Experimental results

When Ag3SbS3 (pyrargyrite) is measured, the density is 5.9 g/cm³.

When Al2O3 (R-3c, corundum, natural yellow sapphire, Ceylon) is measured, the density is 3.994 g/cm³.

When Cu8GeS6 (α, experimental density) is measured, the density is 5.24 g/cm³.

Researchers measured ErB66 (theoretical density) and found that its density is 2.73 g/cm³.

When Pu (α (monoclinic), phase stable below 115 C) is measured, the density is 19.8 g/cm³.

When Pb (specific gravity) is measured, the density is 11.367 g/cm³.

Researchers measured NaK2GaP2 (orthorhombic) and found that its density is 2.521 g/cm³.

Researchers measured Ti50Be40Zr10 (amorphous, metallic glass fibre) and found that its density is 4.13 g/cm³.

When CaF2 (Fm-3m, fluorite) is measured, the density is 3.19 g/cm³.

Researchers measured Pt0.8511Ni0.1489 (polycrystal) and found that its density is 20 g/cm³.

Researchers measured SiC (α, hexagonal, theoretical) and found that its density is 3.21 g/cm³.

When BeSO4(H2O)4 is measured, the density is 1.71 g/cm³.

Researchers measured WCl6 (298 K) and found that its density is 3.5 g/cm³.

When UO2 (Fm-3m, uraninite, synthetic) is measured, the density is 10.95 g/cm³.

Researchers measured Nd3S4 and found that its density is 6.02 g/cm³.

Researchers measured Co3S4 (cubic) and found that its density is 4.86 g/cm³.

Researchers measured ZrO2 (film, crystalline anodic oxide on Zr) and found that its density is 5.7 g/cm³.

When Fe0.828Ni0.172 (initial density of shock samples) is measured, the density is 7.96 g/cm³.

Researchers measured Ne (solid) and found that its density is 1.43 g/cm³.

When LaCl3 (given as specific gravity) is measured, the density is 3.84 g/cm³.

When Tb (293 K) is measured, the density is 8.214 g/cm³.

Researchers measured Rh (average of listed range, 298 K) and found that its density is 12.44 g/cm³.

When Sr2ZnGe2OS6 (tetragonal, X-ray density) is measured, the density is 3.56 g/cm³.

Researchers measured Na0.5Ca0.5Al0.5Mg0.5Si2O6 (P2, omphacite) and found that its density is 3.32 g/cm³.